Measured properties

BaS4(H2O)2 (given as specific gravity) was studied experimentally, and its density equals 2.988 g/cm³.
Ca2ThSi8O20 (ekanite, optically isotropic sample) was studied experimentally, and its density equals 3.28 g/cm³.
As measured, FeO(OH) (lepidocrocite (γ)) is found to have a density of 4.09 g/cm³.
IrSi was studied experimentally, and its density equals 13.1 g/cm³.
As measured, TlGaSe2 (C2/c, monoclinic) is found to have a density of 6.4 g/cm³.
Na4Mn5Si10O24(OH)6(H2O)6 (P31m, zakharovite, measured specific gravity) was studied experimentally, and its density equals 2.58 g/cm³.
As measured, Ce2O3 (powder) is found to have a density of 7 g/cm³.
As measured, FeTeO3(OH)(H2O) (P21/c, sonoraite, measured specific gravity) is found to have a density of 3.95 g/cm³.
Ag3SbS3 (R3c, pyrargyrite, calculated from X-ray cell) was studied experimentally, and its density equals 5.82 g/cm³.
As measured, Gd2SiO5 (Ce-doped scintillator) is found to have a density of 6.7 g/cm³.
As measured, Be3Al2(SiO3)6 (beryl, 298 K) is found to have a density of 2.64 g/cm³.
As measured, Ca3Cr2(SiO4)3 (uvarovite garnet) is found to have a density of 3.78 g/cm³.
As measured, (NH4)Co(H2O)2Al2(PO4)3 (monoclinic, calculated from X-ray cell) is found to have a density of 2.721 g/cm³.
Cu6.743In2.725Sb (orthorhombic, X-ray density) was studied experimentally, and its density equals 8.723 g/cm³.
Ca (fcc, 293 K) was studied experimentally, and its density equals 1.55 g/cm³.
NaCl (halite) was studied experimentally, and its density equals 2.15 g/cm³.
Al (film, electroplated) was studied experimentally, and its density equals 2.7 g/cm³.
As measured, NaAlSi3O8 (albite) is found to have a density of 2.6 g/cm³.
As measured, Ca(ClO)2(H2O)3 (tetragonal, 293 K) is found to have a density of 2.1 g/cm³.
As measured, Yb4Sn2S9 (orthorhombic) is found to have a density of 5.62 g/cm³.
Cd3As2 (I41cd, tetragonal) was studied experimentally, and its density equals 6.214 g/cm³.
NaNH4HPO4(H2O)4 (P-1) was studied experimentally, and its density equals 1.554 g/cm³.
As measured, Pu (β, body-centered monoclinic) is found to have a density of 17.7 g/cm³.
As measured, Sm6Ga3.33Se14 (hexagonal Ce6Al3.33S14 type) is found to have a density of 6.64 g/cm³.